Measured properties

Nd(IO3)3 (3d5/2, relative to vacuum level, for Nd) was studied experimentally, and its core-level binding energy equals 990.8 eV.
As measured, Ca (2p3/2, for Ca) is found to have a core-level binding energy of 346.5 eV.